Experimental results

## CdTe (Cd-saturated crystals, for Te, 783 to 1203 K)
Experimental results
diffusion prefactor D0: 8.54e-07 cm²/s

## Si (extrinsic, oxidation-enhanced, steam and O2 anneal, for P, along [111], 1273 to 1473 K)
Experimental results
diffusion prefactor D0: 0.00059 cm²/s

## Mo2Zr (interdiffusion, Zr source contained about 2 at.% Hf, for Mo-Zr, 1093 to 1718 K)
Experimental results
diffusion prefactor D0: 0.001 cm²/s

## C (for U, along c, 1673 to 2093 K)
Experimental results
diffusion prefactor D0: 385 cm²/s